Measured properties

[lab-measured] Mn (γ, antiferromagnetic, for Mn): ordered moment = 2.4 μB
[lab-measured] MnGeO3 (Pbca, orthopyroxene (enstatite type), first Mn sublattice, for Mn, 1.1 K): ordered moment = 4.37 μB
[lab-measured] ErP (rock salt, for Er): ordered moment = 5.7 μB
[lab-measured] DyAlGa (P6/mmm, AlB2 type, for Dy): ordered moment = 6.8 μB
[lab-measured] Fe3Si (Fm-3m, D0_3, B site, for Fe): ordered moment = 2.3 μB
[lab-measured] UGa2 (average value, for U, 27 K): ordered moment = 3 μB
[lab-measured] URhGe (for U): ordered moment = 0.5 μB
[lab-measured] MnF3 (monoclinic, for Mn): ordered moment = 4 μB
[lab-measured] CeMn2Si2 (for Mn): ordered moment = 2.3 μB
[lab-measured] YFe10V2 (I4/mmm, ThMn12 type, 8i site, for Fe, 4.2 K): ordered moment = 1.7 μB
[lab-measured] MnO (for Mn): ordered moment = 4.58 μB
[lab-measured] UNiGa (P-62m, ZrNiAl type, approximate value, for U, along c, 2 K): ordered moment = 1.4 μB